- Pb2(SO4)(SeO4) (olsacherite, P22_12 setting): unit cell (measured) a = 8.42 Å, b = 10.96 Å, c = 7 Å
- ZnS (F-43m, zincblende): unit cell (measured) a = 5.46 Å
- ZnTe: unit cell (measured) a = 6.08 Å
- TbInO3 (P63cm, hexagonal YMnO3 type): unit cell (measured) a = 6.32 Å, c = 12.29 Å
- Be11Fe (hexagonal): unit cell (measured) a = 4.14 Å, c = 10.73 Å
- CuTb3.33Pb1.5Se7 (monoclinic): unit cell (measured) a = 13.62 Å, b = 4.11 Å, c = 12.64 Å
- Cu2CdSnS4 (tetragonal): unit cell (measured) a = 5.59 Å, c = 10.84 Å
- CeP (Fm-3m, NaCl type): unit cell (measured) a = 5.91 Å
- CeCoGa (CeCoAl type): unit cell (measured) a = 11.1 Å, b = 4.41 Å, c = 4.81 Å
- C (graphite): unit cell (measured) a = 2.46 Å, c = 6.71 Å
- MgB2 (polycrystal, sintered 660 C 12 h then 1100 C 0.5 h, 298 K): unit cell (measured) a = 3.09 Å, c = 3.52 Å
- Al2O3 (theta, monoclinic): unit cell (measured) a = 5.63 Å, c = 11.86 Å
- Co(NH3)6(SO3F)2 (Fm-3m, K2PtCl6 type): unit cell (measured) a = 11.49 Å
- OsTi (Pm-3m, CsCl type): unit cell (measured) a = 3.07 Å
- SiO2 (P41212, α-cristobalite): unit cell (measured) a = 4.96 Å, c = 6.94 Å
- P4N4F8 (cyclic tetramer): unit cell (measured) a = 7.4 Å, b = 13.83 Å, c = 5.16 Å
- Cu3VS4 (P-43m, sulvanite): unit cell (measured) a = 5.39 Å
- Ni2(OH)3Br (botallackite type): unit cell (measured) a = 5.5 Å, b = 6.35 Å, c = 5.84 Å
- MnSb (P63/mmc, NiAs type (B8), at about 50 at.% Sb): unit cell (measured) a = 4.13 Å, c = 5.79 Å
- NiIn3 (η, D8f, approximate composition): unit cell (measured) a = 9.18 Å
- Li2NiPO4F (orthorhombic): unit cell (measured) a = 10.47 Å
- LaNi4BH0.9 (298 K): unit cell (measured) a = 5.17 Å, c = 7 Å
- Cr (Cr3Si type): unit cell (measured) a = 4.59 Å
- SrH2 (orthorhombic): unit cell (measured) a = 6.37 Å, b = 3.87 Å, c = 7.3 Å
- Co3O4 (spinel): unit cell (measured) a = 8.13 Å
- K3Bi (P63/mmc, Na3As type, low-temperature phase, below 673 K): unit cell (measured) a = 6.19 Å
- Pd5B2 (monoclinic): unit cell (measured) a = 12.79 Å, b = 4.96 Å, c = 5.47 Å
- TiS1.5Se0.5: unit cell (measured) a = 3.43 Å, c = 5.78 Å
- Ca(Sm0.5Nb0.5)O3 (perovskite, monoclinic): unit cell (measured) a = 4.04 Å, b = 4.04 Å, c = 4.04 Å
- Tb4.66Si3O13 (P63/m, apatite): unit cell (measured) a = 9.49 Å, c = 6.85 Å
- LiF (given as 2d spacing of (200), equal to a): unit cell (measured) a = 4.03 Å
- Sc4Mn4Si7 (I4/mmm, Zr4Co4Ge7 type): unit cell (measured) a = 13.06 Å, c = 5.23 Å